Laboratory data

According to lab measurements, KAl11O17 (P63/mmc, β-alumina) has a density of 3.3 g/cm³.

According to lab measurements, K3PO4 (orthorhombic, listed as specific gravity, 290 K) has a density of 2.564 g/cm³.

In the laboratory, Ca3Al2(SiO4)3 (grossular, hessonite variety, natural gem, specific gravity) shows a density of 3.65 g/cm³.

In the laboratory, Na3AsO4(H2O)12 (given as specific gravity) shows a density of 1.759 g/cm³.

According to lab measurements, CaO (theoretical density) has a density of 3.35 g/cm³.

According to lab measurements, NaCaAlF6(H2O) (P21/c, thomsenolite, specific gravity, average of two measurements) has a density of 2.981 g/cm³.

According to lab measurements, KMnPO4 (293 K) has a density of 3.2 g/cm³.

In the laboratory, CdIn2Se4 (tetragonal pseudocubic) shows a density of 5.54 g/cm³.

In the laboratory, NaAlSi3O8 (amorphous, albite-composition glass, specific gravity) shows a density of 2.382 g/cm³.

In the laboratory, Mg (wrought) shows a density of 1.74 g/cm³.

In the laboratory, CaAl2Si2O8 (P21212, orthorhombic, 298 K) shows a density of 2.706 g/cm³.

According to lab measurements, UAl21W2 has a density of 5.115 g/cm³.

In the laboratory, ZrO2 (monoclinic, theoretical (fully dense)) shows a density of 5.83 g/cm³.

In the laboratory, SiO2 (β-cristobalite) shows a density of 2.19 g/cm³.

In the laboratory, SiO2 (low cristobalite) shows a density of 2.318 g/cm³.

In the laboratory, H2 (hexagonal, 2 K) shows a density of 0.089 g/cm³.

In the laboratory, Al(SO4)(OH)(H2O)3 (P-1, riotintoite, calculated from cell and empirical formula) shows a density of 2.129 g/cm³.

According to lab measurements, Ce (Fm-3m, γ, fcc, 293 K) has a density of 6.769 g/cm³.

According to lab measurements, MoCl5 (C2/m, α) has a density of 2.928 g/cm³.

According to lab measurements, AgCd2GaS4 (orthorhombic, X-ray density) has a density of 4.726 g/cm³.

According to lab measurements, Lu2SiO5 (Ce-doped scintillator) has a density of 7.39 g/cm³.

According to lab measurements, Cu11.75Sn0.25Sb4S13 (cubic, calculated from X-ray cell) has a density of 5.0364 g/cm³.

In the laboratory, Te (trigonal, 300 K) shows a density of 6.2316 g/cm³.

According to lab measurements, Cs2BaI4 (Eu-doped) has a density of 4.5 g/cm³.